In the laboratory, FeI2 (for Fe) shows a hyperfine field of 74 kOe.
In the laboratory, Fe (Sn-119 impurity in Fe host, for Sn, 100 K) shows a hyperfine field of 81 kOe.
According to lab measurements, K2IrCl6 (Fm-3m, K2PtCl6 type, below Néel temperature, for Ir) has a hyperfine field of 395 kOe.
According to lab measurements, Sm2Fe17N2.6 (18f site, for Fe, 85 K) has a hyperfine field of 355 kOe.
According to lab measurements, GdRh2Si2 (for Gd, 4.1 K) has a hyperfine field of 315 kOe.
According to lab measurements, Sm2Fe17N2.61 (powder, 18h site, for Fe, 85 K) has a hyperfine field of 311 kOe.
According to lab measurements, Fe3NiN (face-centred B site, for Fe) has a hyperfine field of 205 kOe.
In the laboratory, Fe0.1Co0.9TiO3 (ilmenite, for Fe, 4.2 K) shows a hyperfine field of 103 kOe.
In the laboratory, Fe3O4 (magnetite, stoichiometric, sextet of 34.4% area, for Fe, 298 K) shows a hyperfine field of 491 kOe.
In the laboratory, Ni2MnSn (Ni site, for Ni, 4.2 K) shows a hyperfine field of 125 kOe.
In the laboratory, Fe3O4 (tetrahedral Fe3+ site, for Fe, 77 K) shows a hyperfine field of 514 kOe.
In the laboratory, Fe2P (Fe_II site, for Fe, 77 K) shows a hyperfine field of 174 kOe.
According to lab measurements, FePd (ordered face-centred tetragonal superlattice, ordered sample, for Fe, 4.2 K) has a hyperfine field of 281 kOe.
In the laboratory, Fe (at dilute Os impurity nuclei in iron host, for Os) shows a hyperfine field of 1135 kOe.
According to lab measurements, Fe2O3 (product of ferric oxalate decomposed at 500 C, for Fe, 298 K) has a hyperfine field of 490 kOe.
In the laboratory, Fe5C2 (χ, site with smallest field, for Fe, 298 K) shows a hyperfine field of 110 kOe.